Values from experiment

Task: give the experimental result for KH2PO4 (at 200 nm, in the basal plane).
Answer: refractive index 1.621